Reported measurements

composition	formation enthalpy (measured) [kJ/mol]
ZnSeO4(H2O)6 (298.15 K)	-2458.5
BaCO3 (Pnma, witherite, 298 K)	-1216.3
AlOOH (boehmite, 298.15 K)	-995.5
ThSi2 (hexagonal, 298 K)	-174.1
SrS (298 K)	-452.6
Al2O3 (α)	-1677
SmF2	-1180
MgCO3 (298 K)	-1112
BaTe (Fm-3m, NaCl type (B1), 298 K)	-266
RbReO4 (298 K)	-1102.9
Mg5Ga2 (referred to solid Mg and solid Ga)	-76.3
Na2SO3 (trigonal, 298 K)	-1090
SnBi8Te13 (Bi2Te3-based solid solution, 298 K)	-421.1
PdH0.6	-11.65
KClO4 (298 K)	-431.9
Cu2O (298 K)	-170
KAl(SO4)2(H2O)3 (298.15 K)	-3381.1
AlNi3 (α')	-150.8
NiSO4(H2O)6 (blue, 298 K)	-2672
Li2SiO3 (298 K)	-1648.1
BeO (wurtzite)	-608
RbClO4 (298 K)	-434.7
Ag2N2O2	85.81
NaH (298 K)	-56.28